Values from experiment

formula, source, static permittivity
"Ca0.4Li0.24Nd0.28La0.04TiO3 (ceramic, microwave frequency)", lab-measured, 136.4
"SiO2 (amorphous, at 1.22 GHz)", lab-measured, 3.8
"RbCl (Fm-3m, rock-salt, 80 K)", lab-measured, 4.67
"Sr10Ce2Ti13O40 (ceramic, microwave frequency)", lab-measured, 179
"BN (ceramic, at 1 MHz, 298 K)", lab-measured, 4.2
"K2S5O6(H2O) (at 1.8 MHz, 293 K)", lab-measured, 7.8
"Al2O3 (sapphire, at microwave frequency)", lab-measured, 9.4
"BaTiO3 (ceramic, at 1 MHz, commercial ceramic, 299 K)", lab-measured, 1143
AgBr, lab-measured, 12.1
"Al2O3 (R-3c, sapphire, 10^4 to 9x10^9 Hz, in the basal plane, 573 K)", lab-measured, 9.66
"S (sublimed, 100 Hz to 1 kHz, 298 K)", lab-measured, 3.69
"Ta2O5 (film, high-k gate dielectric)", lab-measured, 25